Laboratory data

formula, source, diffusion prefactor D0 [cm²/s]
Si (for As), measured, 68.6